Laboratory data

Q: What Young's modulus has been measured for Fe (along [110])?
A: 200 GPa.